Experimental results

Nb0.2Ti0.8 (arc-melted, cold rolled, annealed 70 h at 1000 C, water quenched, 300 K) | measured | resistivity 110 μΩ cm
Tb (P63/mmc, hcp, in the basal plane, 300 K) | measured | resistivity 119 μΩ cm
Au0.9Pt0.1 | measured | resistivity 12.5 μΩ cm
Zn (298 K) | measured | resistivity 5.961 μΩ cm
Cs (Im-3m, bcc, 273 K) | measured | resistivity 20 μΩ cm
Nb2SnC (211 MAX phase, 300 K) | measured | resistivity 57.7 μΩ cm
In (273 K) | measured | resistivity 8.5 μΩ cm
MoSi2 (293 K) | measured | resistivity 21.6 μΩ cm
Cu0.951Zn0.049 (95 wt% Cu, 400 K) | measured | resistivity 3.69 μΩ cm
Au0.369Pd0.631 | measured | resistivity 28 μΩ cm
Lu (along c, 298 K) | measured | resistivity 34 μΩ cm
Ag (conductivity, rounded value) | measured | resistivity 1.67 μΩ cm
Au (fcc, 293 K) | measured | resistivity 2.3 μΩ cm
Ti (commercially pure, grade 2) | measured | resistivity 57 μΩ cm
NbTe2 (ceramic, sintered bar, 77 K) | measured | resistivity 77 μΩ cm
Cu0.8785Au0.1215 (400 K) | measured | resistivity 7.99 μΩ cm
Ta0.99O0.01 (oxygen in solution in Ta, from smoothed data, 273 K) | measured | resistivity 19.6 μΩ cm
Cu0.99Ag0.01 (1 at.% impurity dissolved in Cu) | measured | resistivity 1.9 μΩ cm
Cu (electrical conductivity, DC, 298 K) | measured | resistivity 1.72 μΩ cm
Ti (1478 K) | measured | resistivity 165.1 μΩ cm
Zn (heading says room temperature, text says near 0 C, along c) | measured | resistivity 6 μΩ cm
Mo (ideal, residual resistivity subtracted, 80 K) | measured | resistivity 0.515 μΩ cm
Nd (hexagonal, 295 K) | measured | resistivity 58.8 μΩ cm
Au0.395Pd0.531Mo0.074 (Au-40 wt% Pd-5 wt% Mo) | measured | resistivity 100 μΩ cm
Dy (at normal temperature, along a) | measured | resistivity 98.2 μΩ cm
VB2 (P6/mmm, C32, AlB2 type) | measured | resistivity 38 μΩ cm
SrVO3 (film, perovskite, epitaxial film on LaAlO3, pulsed laser deposited at 700 C, mixed V4+/V5+ likely, 300 K) | measured | resistivity 19 μΩ cm
Pb (373 K) | measured | resistivity 27.8 μΩ cm
Ti (ideal resistivity, 77 K) | measured | resistivity 4.45 μΩ cm
Co (873 K) | measured | resistivity 40.2 μΩ cm
Cu0.081Pd0.919 (5 wt% Cu, 273 K) | measured | resistivity 20 μΩ cm
Fe4N (film, 60 nm epitaxial film on SrTiO3(001), 300 K) | measured | resistivity 92.5 μΩ cm